According to lab measurements, YFe11Ti (I4/mmm, ThMn12 type, average over Fe sites, extrapolated from higher temperatures, for Fe, 4.2 K) has a hyperfine field of 27 T.

In the laboratory, Mg0.9Y0.1Fe1.967O4 (powder, spinel, tetrahedral A site, average of distribution, fine-grained sol-gel powder, for Fe, 10 K) shows a hyperfine field of 51 T.

According to lab measurements, Fe3O4 (Fd-3m, magnetite, inverse spinel, octahedral B site, Fe2.5+ average, for Fe, 298 K) has a hyperfine field of 45.7 T.

In the laboratory, Fe (Im-3m, film, bcc, bulk-like part of 6 nm layer on FeRh, initial state, for Fe) shows a hyperfine field of 33.5 T.

In the laboratory, Gd2Fe14C (8j2 site, for Fe, 4.2 K) shows a hyperfine field of 39.3 T.

In the laboratory, Gd (Nd impurity in Gd metal, for Nd) shows a hyperfine field of 360 T.

According to lab measurements, CuFeO2 (four-sublattice collinear phase, ambient pressure, for Fe, 6 K) has a hyperfine field of 51 T.

In the laboratory, Fe2O3 (powder, ε, octahedral sites Fe1 and Fe2, fitted as one sextet, for Fe, 298 K) shows a hyperfine field of 44.6 T.

In the laboratory, Fe5Sn3 (hexagonal, 2(a) site, average, for Fe, 297 K) shows a hyperfine field of 17.1 T.

In the laboratory, FeOOH (feroxyhyte, for Fe, 4.2 K) shows a hyperfine field of 52.9 T.

In the laboratory, Cu0.5Co0.5Fe2O4 (powder, spinel, B (octahedral) site, for Fe, 298 K) shows a hyperfine field of 48.98 T.

In the laboratory, FeO(OH) (feroxyhite (delta'), sextet S2, for Fe, 4 K) shows a hyperfine field of 50.8 T.

In the laboratory, FeOOH (feroxyhyte (δ), sextet with 46% area, for Fe, 4.2 K) shows a hyperfine field of 51.6 T.

According to lab measurements, Eu3Fe5O12 (Ia-3d, garnet, c site, one of two inequivalent, for Eu, 4.2 K) has a hyperfine field of 56.1 T.

In the laboratory, Fe (dilute impurity in iron host, for Er) shows a hyperfine field of 768 T.

According to lab measurements, Fe0.55Mn0.362Al0.075C0.01Cu0.003 (polycrystal, fcc austenite, mean of hyperfine field distribution, for Fe, 298 K) has a hyperfine field of 2.75 T.

According to lab measurements, Ta0.8Fe0.2S3 (monoclinic, chain I site, field-induced, in 2.5 T applied field, for Fe, 4.2 K) has a hyperfine field of 1.04 T.

According to lab measurements, GdS (for Gd) has a hyperfine field of 29.6 T.

In the laboratory, Tm3Fe5O12 (garnet, low-field Tm c-site, in external field, for Tm) shows a hyperfine field of 17 T.

In the laboratory, Fe (dilute Ir impurity in Fe host, below 0.1 at.% Os, for Ir) shows a hyperfine field of 148.1 T.

According to lab measurements, Co2FeSi (film, Fe site with 8 Co nearest neighbours, L21 or B2 ordered epitaxial (111) film 50 nm on Ge, for Fe) has a hyperfine field of 32.3 T.

In the laboratory, Y3Co11B4 (1a site, for Y, 4.2 K) shows a hyperfine field of 4.8 T.

According to lab measurements, (NH4)2FeF5(H2O) (low-temperature saturation value, for Fe) has a hyperfine field of 45 T.

According to lab measurements, Gd2Fe14B (Gd site 4f, zero applied field, average of powder and single crystal, for Gd) has a hyperfine field of 15.3 T.